composition	Schottky barrier for electrons (experimental) [eV]
ZnSe (n-type, with Mg, 300 K)	0.7
GaAs ((100) face, n-type, as-deposited at 350-400 C, with ErAs)	0.88
ZnO (film, (11-20) face, with Ag, 298 K)	0.89
ZnO ((000-1) face, chemically treated surface, ideality factor 1.2, with Pt)	0.68